| Compound | Eg (eV) |
|---|---|
| zirconium monoboride | 0 |
| Zr3Al | 0 |
| zirconium(IV) selenide (ZrSe2) | 1.2 |
| W2Zr | 0 |